Laboratory data

compound, source, refractive index
"K2GeF6 (at 589 nm, along c)", experimental, 1.381
"NaAlSi2O6(H2O) (at 589 nm, analcime, synthetic, mean index)", experimental, 1.488
"SrCO3 (Pnma, at 589 nm, strontianite, aragonite type, vibration along b, greatest principal value)", experimental, 1.666
"Na5Al3F14 (at 589 nm, chiolite, along c, 298 K)", experimental, 1.342
"CaMgB6O11(H2O)11 (at 589 nm, inderborite, least principal value)", experimental, 1.482
K3Fe(CN)6, experimental, 1.5689
"KAl2(AlSi3O10)(OH)2 (at 611 nm, muscovite, fast ray, 48.68 um thick sheet)", experimental, 1.594
GaAs (at 488 nm), experimental, 4.41
"Ca6Mn2(SO4)2(CO3)2(OH)12(H2O)24 (at 589 nm, jouravskite, along c)", experimental, 1.54
"GaP (cubic, point group -43m)", experimental, 3.31
"Pb3Ge(SO4)2(OH)6(H2O)3 (at 589 nm, fleischerite, in the basal plane)", experimental, 1.747
"CsGd(SO4)2(H2O)4 (P21/c, at 435 nm, greatest principal value)", experimental, 1.562
"LiNaZrSi6O15 (at 589 nm, zektzerite)", experimental, 1.584
"Ca2.50Na0.84K0.06Al6.11Si11.94O36(H2O)16.98 (levyne, in the basal plane)", experimental, 1.498
CaO (Fm-3m), experimental, 1.83
"SiO2 (amorphous, film, grown in steam)", experimental, 1.475